{"formula": "W (polycrystal, 99.95% purity, recrystallized, 293 K)", "source": "experimental", "Young's modulus [GPa]": 407}
{"formula": "Ti0.68Zr0.32 (P63/mmc, hcp, 77 K)", "source": "experimental", "Young's modulus [GPa]": 102}
{"formula": "ZrC (298 K)", "source": "experimental", "Young's modulus [GPa]": 400}
{"formula": "Ge15Se85 (amorphous, 293 K)", "source": "experimental", "Young's modulus [GPa]": 14}
{"formula": "C (graphite, bulk graphite, in the basal plane)", "source": "experimental", "Young's modulus [GPa]": 1020}
{"formula": "B4.3C (1273 K)", "source": "experimental", "Young's modulus [GPa]": 400}
{"formula": "Al2O3 (ceramic, sintered, 293 K)", "source": "experimental", "Young's modulus [GPa]": 350}
{"formula": "SiC (whisker, about 0.5 um diameter, along whisker axis)", "source": "experimental", "Young's modulus [GPa]": 550}
{"formula": "K", "source": "experimental", "Young's modulus [GPa]": 3.5}
{"formula": "W (Im-3m, bcc, along [111])", "source": "experimental", "Young's modulus [GPa]": 411}
{"formula": "Si3N4 (ceramic, HIP-sintered with Al2O3 and Y2O3 additives)", "source": "experimental", "Young's modulus [GPa]": 304}
{"formula": "Mo (bcc)", "source": "experimental", "Young's modulus [GPa]": 346}
{"formula": "Fe (α, bcc, minimum over crystal directions)", "source": "experimental", "Young's modulus [GPa]": 125}
{"formula": "NbC (cubic)", "source": "experimental", "Young's modulus [GPa]": 450}
{"formula": "Ni (polycrystal, commercially pure Nickel 200, 201, 589 K)", "source": "experimental", "Young's modulus [GPa]": 192}
{"formula": "Cu (polycrystal, annealed)", "source": "experimental", "Young's modulus [GPa]": 116}
{"formula": "Li", "source": "experimental", "Young's modulus [GPa]": 12}
{"formula": "AgCl (Fm-3m)", "source": "experimental", "Young's modulus [GPa]": 23}
{"formula": "SiC (alpha, 1773 K)", "source": "experimental", "Young's modulus [GPa]": 441}
{"formula": "Cu", "source": "experimental", "Young's modulus [GPa]": 140}
{"formula": "NaCl (polycrystal, compacted fine pure powder, 298 K)", "source": "experimental", "Young's modulus [GPa]": 37}
{"formula": "Be", "source": "experimental", "Young's modulus [GPa]": 302}
{"formula": "SiO2 (quartz)", "source": "experimental", "Young's modulus [GPa]": 86}
{"formula": "RbBr (Fm-3m, polycrystal, NaCl structure, Voigt-Reuss-Hill average of single-crystal constants, 298 K)", "source": "experimental", "Young's modulus [GPa]": 17}
{"formula": "NiAl (β, along [110])", "source": "experimental", "Young's modulus [GPa]": 190}
{"formula": "SiO2 (amorphous, silica glass, transparent silica glass)", "source": "experimental", "Young's modulus [GPa]": 72}
{"formula": "Bi (298 K)", "source": "experimental", "Young's modulus [GPa]": 32}
{"formula": "In (face-centered tetragonal)", "source": "experimental", "Young's modulus [GPa]": 13}
{"formula": "Ni49Fe29P14B6Si2 (amorphous)", "source": "experimental", "Young's modulus [GPa]": 132}
{"formula": "Ir (298 K)", "source": "experimental", "Young's modulus [GPa]": 545}
{"formula": "C (film, diamond, polycrystalline diamond coating, typical value)", "source": "experimental", "Young's modulus [GPa]": 1000}
{"formula": "Ag (fcc, along [111])", "source": "experimental", "Young's modulus [GPa]": 115}